compound	defect level above the valence band (lab-measured) [meV]
Ge (acceptor, for Be)	24.81
Hg0.61Cd0.39Te (7.6e+14 carriers per cm³, acceptor, for Sb)	10.5
InSb (deep acceptor, ground state, zero-field intercept, for Au)	42.5
SiC (acceptor, shallowest reported value, polytype not restated (4H discussed), for B)	285
GaAs (acceptor, As site, optical ionization energy, for C)	27.1
SiC (6H, shallow acceptor, for Al)	240
GaN (film, acceptor, from donor-acceptor pair peak position relative to Mg, for Zn)	400
SiC (P63mc, 4H, acceptor, for Al, 4 K)	191
In0.53Ga0.47As (shallow acceptor, approximate value, for Be)	27
CuInSe2 (acceptor, p-type, tentative assignment, for Cu vacancy)	55
GaAs (acceptor, approximate value, carbon assignment probable, for C)	26
GaAs (deep double donor, 2+/+ transition, for EL2 (As antisite))	520